[experimental] Nd0.5Sr0.5MnO3 (ferromagnetic metal to charge-ordered antiferromagnetic insulator, on cooling): Néel temperature = 155 K
[experimental] Tb0.8Sc0.2: Néel temperature = 174 K
[experimental] TbFeO3 (orthoferrite, canted antiferromagnet, printed as Tc): Néel temperature = 650 K
[experimental] TbP: Néel temperature = 8 K
[experimental] KCr3(SO4)2(OH)6 (jarosite, approximate, partial ordering): Néel temperature = 2 K
[experimental] Ba2ErRuO6 (double perovskite): Néel temperature = 40 K
[experimental] Ce4Pt12Sn25: Néel temperature = 0.19 K
[experimental] Mn3Zn0.99N (partial transition): Néel temperature = 185 K
[experimental] U2N2Se (hexagonal): Néel temperature = 233 K
[experimental] NiS1.9 (nonstoichiometric, approximate composition): Néel temperature = 50 K
[experimental] TbMo6S8 (Chevrel phase): Néel temperature = 1.05 K
[experimental] TbNi2B2C (I4/mmm, LuNi2B2C type, approximate): Néel temperature = 15 K
[experimental] BaMnF4 (approximate value): Néel temperature = 25 K
[experimental] CeIrGe3 (I4mm, BaNiSn3 type, highest of several magnetic transitions): Néel temperature = 8.7 K
[experimental] Li0.5In0.5Cr2S4: Néel temperature = 27 K
[experimental] Nd2CuO4 (ordering of Nd sublattice only, approximate, for Nd): Néel temperature = 1.5 K
[experimental] UIrGe: Néel temperature = 16 K
[experimental] Mn1.98Ga0.02O3 (upper of two transitions): Néel temperature = 78 K
[experimental] Gd2O2Bi (I4/mmm, ThCr2Si2 type): Néel temperature = 10.1 K
[experimental] La2CuO4: Néel temperature = 320 K
[experimental] CeAgSn (P63/mmc, CaIn2 type): Néel temperature = 5.5 K
[experimental] EuC6 (stage 1 graphite intercalation compound, αβ stacking, zero field): Néel temperature = 40 K
[experimental] Ba3NaIr2O9 (hexagonal perovskite): Néel temperature = 50 K
[experimental] Mn0.38Pd0.62: Néel temperature = 493 K